Reported measurements

GaAs ((110) face, n-type, clean cleaved, unannealed, no image-force correction, with Au, 298 K) by measurement -> Schottky barrier for electrons 0.92 eV
GaAs ((110) face, n-type, UHV-cleaved, after annealing, with Al, 298 K) by measurement -> Schottky barrier for electrons 0.9 eV
GaAs ((110) face, n-type, atomically clean surface, with In, 300 K) by measurement -> Schottky barrier for electrons 0.76 eV
CdS (in hydrogen, with Ru) by measurement -> Schottky barrier for electrons 0.75 eV
SiC (P63mc, (0001) face, 6H, n-type, Si-face, as-deposited contact, with Pt) by measurement -> Schottky barrier for electrons 1.02 eV
Si (n-type, typical value, with Ag) by measurement -> Schottky barrier for electrons 0.78 eV
SiC (P63mc, 4H, C face, zero-field barrier, with Ti) by measurement -> Schottky barrier for electrons 1.2 eV
Si (with NiSi2) by measurement -> Schottky barrier for electrons 0.7 eV
Ge (n-type, with Ni) by measurement -> Schottky barrier for electrons 0.49 eV
SiC (P63mc, film, (0001) face, 4H, n-type, as deposited, with Ti0.58W0.42) by measurement -> Schottky barrier for electrons 1.22 eV
Si (n-type Si, hexagonal WSi2 formed at 450 C, with WSi2) by measurement -> Schottky barrier for electrons 0.65 eV
GaN (chemically cleaned, air-exposed surface, with Cr) by measurement -> Schottky barrier for electrons 0.53 eV
SiC (P63mc, 6H, n-type, linear fit in T, with Pt, 300 K) by measurement -> Schottky barrier for electrons 1.55 eV
In0.52Al0.48As (n-type, surface phosphidized by phosphine plasma, with Au) by measurement -> Schottky barrier for electrons 0.86 eV
SrTiO3 ((001) face, Nb-doped substrate, SrO-terminated interface, epitaxial SrRuO3 film, local barrier, with SrRuO3) by measurement -> Schottky barrier for electrons 1.28 eV
GaAs ((110) face, n-type, air-exposed cleaved surface, after 370 C anneal, with Ag, C-V) by measurement -> Schottky barrier for electrons 0.85 eV